CdS (hexagonal, point group 6mm) by measurement -> density 4.82 g/cm³
PdF2 (293 K) by measurement -> density 5.8 g/cm³
Lu2Mo7O24(H2O)7 (powder) by measurement -> density 4.32 g/cm³
HBr(H2O)2 (solid, 258 K) by measurement -> density 2.11 g/cm³
Cr (given as specific gravity) by measurement -> density 7.14 g/cm³
HgTlS2 (tetragonal, compound not found in later study) by measurement -> density 6.32 g/cm³
Ba2Ge2Te5 (orthorhombic, directly measured) by measurement -> density 5.76 g/cm³
Zn(BF4)2(H2O)6 (hexagonal, 298 K) by measurement -> density 2.12 g/cm³
Al2O3 (ceramic, sintered Lucalox, 99.9% pure, near full density) by measurement -> density 3.98 g/cm³
V3Si (Pm-3n, A15) by measurement -> density 5.7 g/cm³
Pb3(UO2)6H2(PO4)4O4(H2O)12 (Cmcm, dewindtite, calculated from X-ray cell) by measurement -> density 5.12 g/cm³
PbS (solid at melting point, 1392 K) by measurement -> density 7.07 g/cm³
Os (P63/mmc, hcp, 298 K) by measurement -> density 22.59 g/cm³
NiSi by measurement -> density 5.99 g/cm³
SrWO4 (tetragonal) by measurement -> density 6.372 g/cm³
H6TeO6 (given as specific gravity) by measurement -> density 3.07 g/cm³
Bi0.95Sm0.05FeO3 (ceramic, X-ray density, nominal composition, minor impurity phases present) by measurement -> density 8.38 g/cm³
Na2S (anhydrous, 287 K) by measurement -> density 1.856 g/cm³
Ag (cast) by measurement -> density 10.53 g/cm³
CaMgSiO4 (298 K) by measurement -> density 3.047 g/cm³
H2O (ice IV, 98 K) by measurement -> density 1.28 g/cm³
Mg (given as specific gravity, rounded) by measurement -> density 1.8 g/cm³
Ag3CuS2 (I41/amd, jalpaite, calculated from X-ray cell) by measurement -> density 6.827 g/cm³
CaI2 (Eu-doped) by measurement -> density 3.96 g/cm³
Ga (298 K) by measurement -> density 5.903 g/cm³
NaAl(SO4)2(H2O)6 (P21/c, tamarugite, calculated from X-ray cell) by measurement -> density 2.066 g/cm³
Ca(Pr0.5Ta0.5)O3 (perovskite-type) by measurement -> density 6.197 g/cm³
VN (Fm-3m, NaCl type) by measurement -> density 6.102 g/cm³
CuLaS2 (P21/c, monoclinic, directly measured density) by measurement -> density 5.29 g/cm³
Mn2SiO4 (tephroite) by measurement -> density 4.2 g/cm³
CaLu2Te4 (CaHo2Se4 type, rhombohedral) by measurement -> density 6.42 g/cm³
FeCO3 (siderite) by measurement -> density 3.9436 g/cm³